Researchers measured K6Al4Si8O25(H2O) (P21, lithosite, measured specific gravity) and found that its density is 2.51 g/cm³. When Li2CaAl4(PO4)4(OH)4 (bertossaite, measured specific gravity, natural mineral) is measured, the density is 3.1 g/cm³. When Cu (polycrystal, oxygen-free grade C10100) is measured, the density is 8.94 g/cm³. Researchers measured MoF3 (R-3c, powder, VF3 type, rhombohedral, directly observed density, not X-ray) and found that its density is 4.64 g/cm³. Researchers measured Ni(CN)2(KCN)2(H2O) (monoclinic, 284 K) and found that its density is 1.875 g/cm³. When Pb11CrO16 (P6322, santanaite) is measured, the density is 9.155 g/cm³. When AsS (realgar, specific gravity of mineral) is measured, the density is 3.6 g/cm³. Researchers measured In3PS3 (cubic) and found that its density is 4.99 g/cm³. Researchers measured Pu5Ir3 (I4/mcm, W5Si3 type, approximately stoichiometric) and found that its density is 16.64 g/cm³. When LiAlSiO4 (eucryptite) is measured, the density is 2.66 g/cm³. When ZnSeO4(H2O)5 (triclinic, 293 K) is measured, the density is 2.591 g/cm³. Researchers measured BeSiN2 (P63mc, wurtzite, calculated from lattice parameters) and found that its density is 3.24 g/cm³. When Mn3Al2Si3O12 (Ia-3d, spessartine garnet, from unit cell) is measured, the density is 4.199 g/cm³. When ZnMn3O7(H2O)3 (chalcophanite) is measured, the density is 4 g/cm³. Researchers measured KClO4 (orthorhombic) and found that its density is 2.5298 g/cm³. When Pd (Fm-3m, calculated from lattice constant) is measured, the density is 12.04 g/cm³. When K3BP2 (monoclinic, X-ray density) is measured, the density is 1.802 g/cm³. Researchers measured SO3 (γ) and found that its density is 2.29 g/cm³. When PbSeO3 (molybdomenite, monoclinic, X-ray density) is measured, the density is 7.12 g/cm³. When K4Pb6(AsO4)4(SO4)2 (hexagonal) is measured, the density is 5.36 g/cm³. When Fe (commercially pure (Armco or Norway) iron, approximate average) is measured, the density is 7.85 g/cm³. When W20O58 (monoclinic, X-ray density) is measured, the density is 7.16 g/cm³. Researchers measured Pd0.8Rh0.2Te2 (P-3m1, polycrystal, CdI2 type) and found that its density is 8.27 g/cm³. When Ta3AlC2 (P63/mmc, theoretical density from lattice parameters) is measured, the density is 12.2 g/cm³. When Yb (cubic, low-temperature form) is measured, the density is 6.9654 g/cm³. When Fe3C (cementite, specific gravity, phase in cast iron) is measured, the density is 7.66 g/cm³. Researchers measured PuS (cubic) and found that its density is 10.6 g/cm³. Researchers measured ThS2 (theoretical density) and found that its density is 7.36 g/cm³. When MnFe2O4 (jacobsite) is measured, the density is 4.87 g/cm³. Researchers measured NiTe2 (P-3m1, powder, CdI2 type) and found that its density is 7.74 g/cm³. When Al(OH)3 (P21/c, gibbsite, measured specific gravity) is measured, the density is 2.4 g/cm³. Researchers measured PtAs2 and found that its density is 10.602 g/cm³.